Experimental results

[experimental] Dy (hexagonal): standard entropy = 75 J/(mol K)
[experimental] NaF (cubic, 298 K): standard entropy = 51 J/(mol K)
[experimental] Dy (298.15 K): standard entropy = 74.956 J/(mol K)
[experimental] Re (hexagonal, 298 K): standard entropy = 37 J/(mol K)
[experimental] ZnCO3 (298 K): standard entropy = 82.4 J/(mol K)
[experimental] SrTiO3 (cubic, 298 K): standard entropy = 108.4 J/(mol K)
[experimental] Se (trigonal, 298 K): standard entropy = 42.7 J/(mol K)
[experimental] PbClF (298 K): standard entropy = 121.8 J/(mol K)
[experimental] SrCl2 (298.15 K): standard entropy = 114.8 J/(mol K)
[experimental] U4O9 (phase stable below 348 K, 298.15 K): standard entropy = 334 J/(mol K)
[experimental] Ca16Al16Si24O80(OH)16 (298.15 K): standard entropy = 2389.9 J/(mol K)
[experimental] Nd (α, 298 K): standard entropy = 71.5 J/(mol K)
[experimental] K2Si4O9 (298 K): standard entropy = 265.8 J/(mol K)
[experimental] KCl (sylvite, 298 K): standard entropy = 82.7 J/(mol K)
[experimental] Na2S2O3 (298 K): standard entropy = 155 J/(mol K)
[experimental] ThO2 (thorianite, 298 K): standard entropy = 65.23 J/(mol K)
[experimental] Pb3O2(CO3) (298 K): standard entropy = 272 J/(mol K)
[experimental] Sm2O3 (monoclinic, 298 K): standard entropy = 151.04 J/(mol K)
[experimental] Al2SiO5 (Pnnm, andalusite, 298 K): standard entropy = 93.22 J/(mol K)
[experimental] NaAlO2 (298 K): standard entropy = 71 J/(mol K)
[experimental] Ti4O7 (298 K): standard entropy = 194.94 J/(mol K)
[experimental] Fe (native iron, 298 K): standard entropy = 27.32 J/(mol K)
[experimental] NiCl2(H2O)4 (298 K): standard entropy = 242.7 J/(mol K)
[experimental] CaCO3 (Pnma, aragonite, assessed for consistency with phase equilibria, 298 K): standard entropy = 87.99 J/(mol K)
[experimental] ScN (298.15 K): standard entropy = 29.7 J/(mol K)
[experimental] CaSO4(H2O)2 (monoclinic): standard entropy = 194 J/(mol K)
[experimental] V2O3 (298 K): standard entropy = 98.12 J/(mol K)
[experimental] BaCl2(H2O) (Pnma, 298 K): standard entropy = 167 J/(mol K)
[experimental] Cr2(SO4)3 (298 K): standard entropy = 258.8 J/(mol K)
[experimental] Ho (P63/mmc, α, hcp, 298.15 K): standard entropy = 75.45 J/(mol K)
[experimental] Ca3B2O6 (298 K): standard entropy = 183.68 J/(mol K)
[experimental] MnCl2 (298 K): standard entropy = 118.2 J/(mol K)